Experimental results

composition, source, unit cell
Cr0.875V0.125N (5 K), experimental, "a = 2.88 Å, b = 2.96 Å, c = 4.13 Å"
BaGeO3 (hexagonal), experimental, "a = 7.64 Å, c = 10.8 Å"
Cs3Ru2Cl9 (P63/mmc), experimental, "a = 7.22 Å, c = 17.56 Å"
"Na0.2Ca0.8Al1.8Si2.2O8 (bytownite, natural, I-1 cell)", experimental, "a = 8.18 Å, b = 12.87 Å, c = 14.19 Å"
NaNbF6 (NaSbF6 type), experimental, a = 8.28 Å
Rb4Cu16I7Cl13 (cubic), experimental, a = 10.02 Å
"Fe2Si4O10(OH)2 (powder, ferripyrophyllite, 2M monoclinic)", experimental, "a = 5.26 Å, b = 9.1 Å, c = 19.1 Å"
La2Ga0.33SbS5 (tetragonal), experimental, "a = 7.52 Å, c = 13.41 Å"